Measured properties

composition, source, surface energy [J/m²]
"UO2 ((111) face, extrapolated to 0 K)", experimental, 1.4
"CaCO3 (calcite, cleavage rhombohedron plane)", experimental, 0.23
"MgO (fracture surface energy of cleavage plane, in vacuum, 98 K)", experimental, 1.6
CaCO3 (cleavage plane), experimental, 0.23